{"formula": "HfOCl2(H2O)6 (powder, monoclinic, 293 K)", "source": "measured", "monoclinic angle β [°]": 96}
{"formula": "YTaO4 (M' (monoclinic))", "source": "measured", "monoclinic angle β [°]": 96.5}
{"formula": "K4Be3O5", "source": "measured", "monoclinic angle β [°]": 118.36}
{"formula": "Sr2GdMoO6 (rock-salt-ordered double perovskite)", "source": "measured", "monoclinic angle β [°]": 90.21}
{"formula": "HgSb4S8 (livingstonite)", "source": "measured", "monoclinic angle β [°]": 104}
{"formula": "Na2Mn2Fe(PO4)3 (alluaudite type)", "source": "measured", "monoclinic angle β [°]": 114.56}
{"formula": "Li2FeSiO4 (powder, as synthesised)", "source": "measured", "monoclinic angle β [°]": 99.143}
{"formula": "Y10.1B7C9.9", "source": "measured", "monoclinic angle β [°]": 98.15}
{"formula": "P4S4 (α)", "source": "measured", "monoclinic angle β [°]": 102.6}
{"formula": "RuSbS (arsenopyrite type, 298 K)", "source": "measured", "monoclinic angle β [°]": 111.7}
{"formula": "CaHPO4(H2O)2 (monoclinic)", "source": "measured", "monoclinic angle β [°]": 118.48}
{"formula": "LaP5O14 (type I)", "source": "measured", "monoclinic angle β [°]": 90.38}